Values from experiment

| compound | magnetic anisotropy constant [MJ/m³], experimental |
|---|---|
| Gd0.8Er2.2Fe4.5Ga0.5O12 (film, garnet, uniaxial Ku, not cubic K1, epitaxial (111) film, 298 K) | 0.00092 |
| FePd (P4/mmm, L1_0, uniaxial Ku, 300 K) | 1.8 |
| CrO2 (powder, tetragonal, K1, typical recording particles) | 0.025 |
| Fe0.15Co0.25Ni0.6 (K1, 473 K) | -0.001 |
| MgFe2O4 (88 K) | -0.015 |
| Nd1.8Y1.2Fe5O12 (garnet, K1, in 2.2 T field, field dependent, 77 K) | -0.26 |
| Y2Fe17N3 | -1.1 |
| Fe2O3 (γ, defect spinel) | -0.0046 |
| U3As4 (K1 only, K2 is much larger) | 0.27 |
| Fe0.10Co0.10Ni0.80 (Fm-3m, fcc, K1; alloy percentages not stated as at.% or wt.%, 295 K) | -0.0002 |
| FeCo (K1, atomically disordered) | -0.02 |
| Ni0.80Fe0.20 (298 K) | -0.002 |
| CoPt (P4/mmm, L1_0 (CuAu I type), ordered) | 5 |
| FePd (P4/mmm, L10, uniaxial Ku, rounded to one digit) | 2 |
| Mn3Ga (I4/mmm, film, D0_22, uniaxial Ku, on MgO (001), 300 K) | 1.9 |
| Gd0.31(Fe0.94Co0.06)0.69 (amorphous, film, uniaxial Ku, positive for perpendicular easy axis, evaporated film, 298 K) | 0.015 |